formula & method & static permittivity \\
\hline
PbZr0.45Ti0.55O3 (film, perovskite, constant stress (free), along polarisation direction) & experiment & 400 \\
CaCu3Ti3.8Fe0.2O12 & experiment & 87 \\